## Nd3Fe62B14 (Im-3m, metastable phase)
Measured results
magnetic order: ferromagnetic

## PuPt2 (Fd-3m, MgCu2 type, weak)
Measured results
magnetic order: ferromagnetic